Y (hcp, 293 K) by measurement -> density 4.48 g/cm³
FeAl2O4 (Fd-3m, spinel) by measurement -> density 4.34 g/cm³
LiAlPO4F (P-1, amblygonite, measured specific gravity, natural mineral) by measurement -> density 3.11 g/cm³
MgAl2O4 (Fd-3m, spinel, natural crystal) by measurement -> density 3.6 g/cm³
Pb (listed as specific gravity) by measurement -> density 11.35 g/cm³
Ag (Fm-3m, specific gravity of mineral) by measurement -> density 10.5 g/cm³
NH4ReO1.5F3(H2O) (Fm-3m, cubic) by measurement -> density 3.57 g/cm³
CaWO4 (scheelite, printed as specific gravity of mineral) by measurement -> density 6.1 g/cm³